Experimental results

composition, source, refractive index
"SrTiO3 (at 750 nm, cubic)", experimental, 2.3525
"BaTiO3 (at 630 nm, along c, 298 K)", experimental, 2.36